Reported measurements

According to lab measurements, Sm2Fe17N2.61 (powder, 9d site, against α-Fe at room temperature, for Fe, 85 K) has an isomer shift of 0.021 mm/s.

According to lab measurements, InP (vs CuI; dilute 129I impurity from implanted 129mTe, as-implanted non-substitutional site, for I, 4.2 K) has an isomer shift of -0.88 mm/s.